compound, source, ordered moment [μB]
"DyBa2Cu3O7 (approximate, at saturation, for Dy, along c)", lab-measured, 7
"BiCoO3 (tetragonal, for Co)", lab-measured, 3.24
"Tb (ferromagnetic state, for Tb, 4.2 K)", lab-measured, 9
"LaMnO3 (Pnma, orthorhombic perovskite, for Mn)", lab-measured, 3.49
"Tb0.9Y0.1Co3B2 (for Tb, 6.5 K)", lab-measured, 4.13
"CrNb4S8 (P63/mmc, for Cr, 4.2 K)", lab-measured, 1.5
"UPSe (P4/nmm, ZrSiS type, for U)", lab-measured, 1.4
"Ce0.8La0.2Ru2Si2 (I4/mmm, ThCr2Si2 type, incommensurate order, for Ce)", lab-measured, 1.2
"CsMnF4 (powder, for Mn, 2.2 K)", lab-measured, 4.04
"HoCrO3 (canted structure, for Ho)", lab-measured, 7.75
"RbFeBr3 (P63cm, powder, collinear model, one-third of Fe moments zero, for Fe, 1.7 K)", lab-measured, 2.7
"UO2 (Fm-3m, fluorite, for U)", lab-measured, 1.74
"Cr2O3 (R-3c, corundum, extrapolated to 0 K, for Cr, 0 K)", lab-measured, 2.76
UPd2Al3 (for U), lab-measured, 0.83
"Mn3.4Sn (P63/mmc, D0_19 (Ni3Sn type), for Mn, 298 K)", lab-measured, 2.4
"V2O3 (antiferromagnetic phase, for V)", lab-measured, 1.2
"La2CuO4 (orthorhombic, for Cu, 11 K)", lab-measured, 0.48
"Th2Fe17 (18f site, for Fe, 85 K)", lab-measured, 1.83
"Er3Cu4Si4 (powder, Er(4e) site, commensurate locked-in order, for Er, 0.34 K)", lab-measured, 8.8
"NpSn3 (Pm-3m, AuCu3 type, for Np)", lab-measured, 0.3
"NpSb2 (Cmce, LaSb2 type, for Np)", lab-measured, 1.9
"Y3Fe5O12 (garnet, octahedral (a) site, for Fe)", lab-measured, 3.75
"Y2Fe14B (Fe3 site (8j1), for Fe, 4.2 K)", lab-measured, 2.4
"LiFeAs2O7 (C2, powder, incommensurate spiral structure, for Fe)", lab-measured, 4.28
"SmRu4P12 (filled skutterudite, from hyperfine-enhanced Sm nuclear contribution, not neutrons, for Sm)", lab-measured, 0.29
TbCu2Ge2 (for Tb), lab-measured, 8.48
"MnBr2 (P-3m1, trigonal, for Mn, 1.35 K)", lab-measured, 5
"MnGaGe (P4/nmm, Cu2Sb type, M(I) site, for Mn)", lab-measured, 1.66
"NiS (P63/mmc, hexagonal, for Ni, 4.2 K)", lab-measured, 1.8
"NdNi2B2C (staggered ordered moment, for Nd, in the basal plane)", lab-measured, 2.1
"V2O3 (low-temperature antiferromagnetic phase, for V)", lab-measured, 1.2
"BiMnO3 (powder, distorted perovskite, monoclinic C2, for Mn, along [010], 20 K)", lab-measured, 3.2